Reported measurements

formula, source, monoclinic angle β [°]
Na2HPO4(H2O)7, lab-measured, 95.62